| compound | thermal conductivity [W/(m K)], experimental |
|---|---|
| Fe (293 K) | 81 |
| Nb (1800 K) | 76 |
| Os (total, at twice the Debye temperature) | 90 |
| Xe (solid, free-standing crystal, 54 K) | 0.74 |
| SiC (ceramic, dense ceramic) | 70 |
| Al2O3 (ceramic, 99% purity substrate) | 33 |
| S (293 to 373 K) | 0.264 |
| Mn (at STP) | 7.8 |
| InTe (lattice part, approximate, 300 K) | 0.5 |
| BN (P63/mmc, monolayer, hexagonal (h-BN), in the basal plane, 298 K) | 751 |
| Al (100 K) | 301 |
| TiN | 29 |